Al (at 1500 nm, 298 K) by measurement -> refractive index 1.4
CsFe(SO4)2(H2O)12 (at 656 nm, alum, relative to air, 293 to 297 K) by measurement -> refractive index 1.5
InAs by measurement -> refractive index 3.4
SrMoO4 (at 589 nm, along c) by measurement -> refractive index 1.9
Na4AlBeSi4O12Cl (at 589 nm, tugtupite, least principal value) by measurement -> refractive index 1.5
NH4Cl (at 656 nm, solid) by measurement -> refractive index 1.6
SiO2 (amorphous, film, 47.3 nm film in double-layer coating) by measurement -> refractive index 1.5
NaNO2 (at 588.9 nm, along c) by measurement -> refractive index 1.7
Na2B4O7(H2O)10 (at 486 nm, borax, middle principal value) by measurement -> refractive index 1.5
CeAsO4 (P21/c, at 589 nm, gasparite, monazite type, natural mineral, least principal value) by measurement -> refractive index 1.8
RbH2AsO4 (at 347.2 nm, in the basal plane) by measurement -> refractive index 1.6
InAs (zincblende, 298 K) by measurement -> refractive index 3.5
K2Pd(CN)4(H2O)3 (middle principal value) by measurement -> refractive index 1.6
NH4Gd(SeO4)2 (at 589 nm, greatest principal value) by measurement -> refractive index 1.7
TiO2 (P42/mnm, at 589 nm, rutile, synthetic, least principal value) by measurement -> refractive index 2.6
PbSO4 (at 589 nm, anglesite, greatest principal value, 293 K) by measurement -> refractive index 1.9
BeBaF4 (at 589 nm, greatest principal value) by measurement -> refractive index 1.5
CePO4(H2O) (at 589 nm, middle principal value) by measurement -> refractive index 1.6
Zn0.84Mg0.16SO4(H2O)4 (at 589 nm, boyleite, greatest principal value) by measurement -> refractive index 1.5
C (Fd-3m, at 500 nm, diamond, type IIa, 298 K) by measurement -> refractive index 2.4
Zn3(PO4)2(H2O)4 (P-1, at 589 nm, parahopeite, least principal value) by measurement -> refractive index 1.6
Si3N4 (amorphous, film, PECVD at 380 C) by measurement -> refractive index 2
NH4H2PO4 (at 486.1 nm, tetragonal, in the basal plane) by measurement -> refractive index 1.5
NaAlSi3O8 (at 589 nm, albite, average over directions) by measurement -> refractive index 1.5